Q: What Néel temperature has been measured for Mn2.3As (P4/nmm, Cu2Sb (C38) type)?
A: 573 K.